CdTe (chemical diffusion, after increase of Cd pressure, for Cd, 823 to 1073 K) by measurement -> diffusion prefactor D0 4 cm²/s
NaCl (for Co, 873 to 1023 K) by measurement -> diffusion prefactor D0 0.003 cm²/s
InSb (low D0, Q 0.39 eV, for Co) by measurement -> diffusion prefactor D0 2.7e-11 cm²/s
PbTe (for Te, 523 to 773 K) by measurement -> diffusion prefactor D0 2.7e-06 cm²/s
Cu (polycrystal, for Ni, 893 to 1353 K) by measurement -> diffusion prefactor D0 1.1 cm²/s
Si (for Bi, 1273 to 1473 K) by measurement -> diffusion prefactor D0 3.96 cm²/s
Ca (for Ni, 823 to 1073 K) by measurement -> diffusion prefactor D0 1.1e-05 cm²/s
Sn (for Sn, along c, 425 to 500 K) by measurement -> diffusion prefactor D0 12.8 cm²/s
PbS (stoichiometric (n = p), sulfur vapour, for S, 773 to 1023 K) by measurement -> diffusion prefactor D0 6.8e-05 cm²/s
NiS (for Ni, in the basal plane, 998 to 1153 K) by measurement -> diffusion prefactor D0 0.0085 cm²/s
Co (chemical diffusion, dilute solute, for C, 1073 to 1673 K) by measurement -> diffusion prefactor D0 0.31 cm²/s
Pr (polycrystal, β, for Au, 1075 to 1185 K) by measurement -> diffusion prefactor D0 0.033 cm²/s
Si (for As, 1173 to 1673 K) by measurement -> diffusion prefactor D0 0.38 cm²/s
Fe (Im-3m, polycrystal, δ, for Ni, 1748 to 1767 K) by measurement -> diffusion prefactor D0 9.7 cm²/s
SiO2 (amorphous, film, silica glass, for Ar, 917 to 1178 K) by measurement -> diffusion prefactor D0 0.0001 cm²/s
Tl (β, self-diffusion, for Tl) by measurement -> diffusion prefactor D0 0.7 cm²/s
Fe (γ, for C) by measurement -> diffusion prefactor D0 0.12 cm²/s
Pu (polycrystal, δ, for Pu, 594 to 715 K) by measurement -> diffusion prefactor D0 0.517 cm²/s
Fe0.395Ni0.605 (polycrystal, for W) by measurement -> diffusion prefactor D0 23.82 cm²/s
Pd (Fm-3m, fcc, for H) by measurement -> diffusion prefactor D0 0.0061 cm²/s
Fe (γ (fcc), impurity diffusion, for C) by measurement -> diffusion prefactor D0 0.67 cm²/s
Pb (for Pb) by measurement -> diffusion prefactor D0 1 cm²/s
Co (for Fe, 1396 to 1573 K) by measurement -> diffusion prefactor D0 0.16 cm²/s
Ti (Im-3m, polycrystal, β, low-energy term of two-exponential fit, for Ti, 1173 to 1813 K) by measurement -> diffusion prefactor D0 0.000358 cm²/s